Measured properties

Experiment gives H2O (P63/mmc, ice Ih, low frequency, 253.15 K) a static permittivity of 100. Experiment gives BaNd2Ti5O14 (ceramic, microwave frequency) a static permittivity of 80. Experiments find that SiO2 (α-quartz, constant stress, along c) has a static permittivity of 5. Experiments find that Ba2InSbO6 (tetragonal, at 1 MHz) has a static permittivity of 15.2. Experiment gives SiC (ZnS structure) a static permittivity of 10. Experiment gives Al2O3 (R-3c, ceramic, α, 99.5% pure, 3.87 g/cm3, at 10 GHz, 298 K) a static permittivity of 9.7. Experiment gives HfO2 (film, approximate, sputtered and thermally oxidised) a static permittivity of 22. Experiment gives PbS (298 K) a static permittivity of 169.